Reported measurements

[experimental] HIO3 (eps11, at 1 kHz, along a, 298 K): static permittivity = 7.5
[experimental] RbCl (low temperature): static permittivity = 4.53
[experimental] Sn2P2S6 (ferroelectric, eps11, at 1 kHz, Te-doped crystal, along x-axis, 298 K): static permittivity = 280
[experimental] BaNi2AlFe15O27 (polycrystal, W-type hexaferrite, at 9.5 GHz, isotropic sample, 298 K): static permittivity = 14.5
[experimental] SnTe (Fm-3m, cubic): static permittivity = 1770
[experimental] YAlO3 (at 10 GHz, 300 K): static permittivity = 16
[experimental] CaLi0.3333Nb0.6667O3 (ceramic, microwave frequency, oxygen-deficient (O3-delta)): static permittivity = 30
[experimental] BaAl2Si2O8 (ceramic, microwave frequency): static permittivity = 6.36